In the laboratory, Mn10Sb2As2Si2O24 (Cc, parwelite, mean over polyhedron, for Sb-O) shows a bond length of 1.99 Å.

According to lab measurements, InBi (P4/nmm, anti-PbO type, for In-Bi) has a bond length of 3.13 Å.

In the laboratory, TlGaSe2 (C2/c, monoclinic, for Tl-Se) shows a bond length of 3.45 Å.

According to lab measurements, Pt (Fm-3m, fcc, foil, for Pt-Pt) has a bond length of 2.758 Å.

In the laboratory, CaAl12O19 (P63/mmc, hexagonal, shorter of two Ca-O distances, for Ca-O) shows a bond length of 2.712 Å.

According to lab measurements, HgS (sphalerite, for Hg-S) has a bond length of 2.53 Å.

According to lab measurements, Nd2(SO4)3(H2O)5 (C2/c, monoclinic C2/c, mean distance to water oxygens, for Nd-O) has a bond length of 2.56 Å.

According to lab measurements, Tm (close-packed hexagonal, for Tm-Tm, 298 K) has a bond length of 3.48 Å.

According to lab measurements, SiC (approximate, for Si-C) has a bond length of 1.9 Å.

According to lab measurements, NH4BrICl (for I-Br) has a bond length of 2.5 Å.

According to lab measurements, TiO2 (P42/mnm, rutile, for Ti-O) has a bond length of 1.944 Å.

In the laboratory, Al2SiO5 (kyanite, mean over one of two SiO4 tetrahedra, for Si-O) shows a bond length of 1.623 Å.

In the laboratory, NaMo4O6 (P4/mbm, shortest of three Mo-Mo distances, for Mo-Mo) shows a bond length of 2.751 Å.

In the laboratory, NiSb2 (Pnnm, marcasite, four of the six metal-anion distances, for Ni-Sb) shows a bond length of 2.56 Å.

In the laboratory, S (orthorhombic, within S8 ring molecule, for S-S) shows a bond length of 2.08 Å.

In the laboratory, W (for W-W) shows a bond length of 2.74 Å.